The bandgap of thallium monoselenide (0.74 eV) is narrower than that of cadmium chromium selenide (CdCr2Se4) (1.3 eV).